GaAs (Ga2Se3 layer formed, for Se) | measured | diffusion prefactor D0 3000 cm²/s
SiC (with activation energy 6.1 eV, for Al) | measured | diffusion prefactor D0 8 cm²/s